{"formula": "NdPt2 (for Nd)", "source": "measured", "effective paramagnetic moment [μB]": 3.6}
{"formula": "NpP (Fm-3m, NaCl type, for Np)", "source": "measured", "effective paramagnetic moment [μB]": 2.8}
{"formula": "Fe0.732Al0.268 (for Fe, 1350 to 1500 K)", "source": "measured", "effective paramagnetic moment [μB]": 3.48}
{"formula": "UCu2Si2 (for U)", "source": "measured", "effective paramagnetic moment [μB]": 3.5}
{"formula": "VO1.02 (Fm-3m, NaCl structure, Curie term after subtracting constant susceptibility, for V)", "source": "measured", "effective paramagnetic moment [μB]": 0.65}
{"formula": "Mn0.3NbS2 (fit above 100 K, for Mn)", "source": "measured", "effective paramagnetic moment [μB]": 5}
{"formula": "Pr (for Pr)", "source": "measured", "effective paramagnetic moment [μB]": 3.5}
{"formula": "ErFeSi3 (for Er)", "source": "measured", "effective paramagnetic moment [μB]": 8.09}
{"formula": "PrH2.57 (polycrystal, for Pr)", "source": "measured", "effective paramagnetic moment [μB]": 3.72}
{"formula": "CoS2 (Pa-3, pyrite, for Co)", "source": "measured", "effective paramagnetic moment [μB]": 1.85}
{"formula": "Ce2NiB10 (Pbam, for Ce)", "source": "measured", "effective paramagnetic moment [μB]": 2.03}
{"formula": "OsF5 (for Os, 101 K)", "source": "measured", "effective paramagnetic moment [μB]": 1.73}
{"formula": "RbCrF3 (for Cr, 60 to 570 K)", "source": "measured", "effective paramagnetic moment [μB]": 4.9}
{"formula": "Cr(NH3)5Cl2 (for Cr, 295 K)", "source": "measured", "effective paramagnetic moment [μB]": 4.77}
{"formula": "CeAg2In (Fm-3m, L2_1 (Heusler), for Ce)", "source": "measured", "effective paramagnetic moment [μB]": 2.54}
{"formula": "EuF2 (n_eff from susceptibility at 300 K, for Eu, 300 K)", "source": "measured", "effective paramagnetic moment [μB]": 7.46}